Values from experiment

Fe3O4 (magnetite, 298 K) | experimental | elastic constant C44 99 GPa